Task: give the experimental result for Sb (in the basal plane, 273 K).
Answer: linear thermal expansion coefficient 8.3 10⁻⁶/K

Q: What linear thermal expansion coefficient has been measured for ZrSiO4 (mean, 293 to 973 K)?
A: 4.5 10⁻⁶/K.

Q: What linear thermal expansion coefficient has been measured for ZrSiO4 (zircon, 298 to 623 K)?
A: 4.5 10⁻⁶/K.

Task: give the experimental result for LaB6 (true coefficient, from linear fit in T over 273-973 K, 293 K).
Answer: linear thermal expansion coefficient 5.55 10⁻⁶/K